compound & method & refractive index \\
\hline
Fe3(AsO4)2(H2O)8 (P-1, at 589 nm, symplesite, middle principal value) & experiment & 1.668 \\
Ca1.805Al2.183Fe0.959Ti0.012Mg0.018Si3.017O12(OH) (at 589 nm, epidote, natural, greatest principal value) & experiment & 1.771 \\
TiO2 (P42/mnm, film, rutile, polycrystalline film) & experiment & 2.73 \\
Li4K10Si7O21 (at 589 nm, isometric) & experiment & 1.54 \\
CeO2 (film, sol-gel dip coating, visible) & experiment & 2.11 \\
Be3Al2Si6O18 (at 589 nm, beryl (aquamarine), greatest principal value) & experiment & 1.58 \\
TiO2 (I41/amd, at 589 nm, anatase, in the basal plane) & experiment & 2.56 \\
PbO (at 589 nm, massicot, least principal value) & experiment & 2.51 \\
KBr (at 300 nm) & experiment & 1.6482 \\
Cs2Zn(SO4)2(H2O)6 (at 434 nm, least principal value) & experiment & 1.5125 \\
TiO2 (Pbca, at 589 nm, brookite, greatest principal value) & experiment & 2.741 \\
CuGaS2 (long-wavelength electronic limit n_inf, extrapolated, along c) & experiment & 2.487 \\
LiNbO3 (at 300000 nm, along c) & experiment & 5.48 \\
Mg3Ce2(NO3)12(H2O)24 (at 656.3 nm, hexagonal, in the basal plane) & experiment & 1.5204 \\
Be3Al2Si6O18 (P6/mcc, at 589 nm, beryl, Linde synthetic emerald, Cr-doped, in the basal plane) & experiment & 1.572 \\
H2O (at 589.3 nm, ice, relative to vacuum, along c, 270 K) & experiment & 1.3104 \\